In the laboratory, TaN (298.15 K) shows a formation enthalpy of -251 kJ/mol.
According to lab measurements, Mg3N2 (cubic, 298 K) has a formation enthalpy of -462 kJ/mol.
In the laboratory, VN (Fm-3m, B1) shows a formation enthalpy of -217 kJ/mol.
In the laboratory, Cd(NO3)2(H2O)4 (298 K) shows a formation enthalpy of -1650 kJ/mol.